Experimental results

formula & method & unit cell \\
\hline
Ba2NaOsO6 (Fm-3m) & experiment & a = 8.287 Å \\
ReSi2 (I4/mmm, tetragonal, MoSi2 type) & experiment & a = 3.129 Å, c = 7.674 Å \\